Er1.6Pr0.4Co13Mn4 (P63/mmc, Th2Ni17 type) by measurement -> unit cell a = 8.393 Å, c = 8.241 Å
EuMnO3 (orthorhombic) by measurement -> unit cell c = 7.453 Å
Mg1.2Fe1.6Sn0.2O4 (Fd-3m, spinel) by measurement -> unit cell a = 8.447 Å
Fe2SiO4 (fayalite, olivine type) by measurement -> unit cell a = 4.817 Å, b = 10.477 Å, c = 6.105 Å